{"formula": "Xe (Fm-3m, fcc)", "source": "measured", "unit cell": "a = 6.24 Å"}
{"formula": "Fe3Nb4Si5 (orthorhombic)", "source": "measured", "unit cell": "a = 12.821 Å, b = 4.912 Å, c = 15.521 Å"}
{"formula": "MnSiO3 (α)", "source": "measured", "unit cell": "a = 6.717 Å, b = 7.603 Å, c = 17.448 Å"}
{"formula": "Li4Cu8Ge3S12(H2O) (cubic, 263 K)", "source": "measured", "unit cell": "a = 17.657 Å"}
{"formula": "GeSe0.65Te0.35 (hexagonal, 573 K)", "source": "measured", "unit cell": "a = 3.852 Å, c = 15.84 Å"}
{"formula": "MnU3O10 (powder, hexagonal pseudo-cell (subcell), dry synthesis)", "source": "measured", "unit cell": "a = 3.8 Å, c = 4.14 Å"}
{"formula": "SeO2 (tetragonal)", "source": "measured", "unit cell": "a = 8.35 Å"}
{"formula": "PrBa2SbO6 (Fm-3m)", "source": "measured", "unit cell": "a = 8.572 Å"}